Some typical values of the energy gap are 2.67 eV for CdGa2S2Se2 and 0.68 eV for GaAs0.2Sb0.8.